Experimental results

By experiment, one obtains for NaGdO2 (α-LiFeO2 type) a unit cell of a = 4.66 Å, c = 10.53 Å.
Measurements on SN (film, δ, epitaxial on NaCl) yield a unit cell of a = 6.8 Å, c = 5.24 Å.